Experimental results

[lab-measured] Pt (1173 K): linear thermal expansion coefficient = 11.27 10⁻⁶/K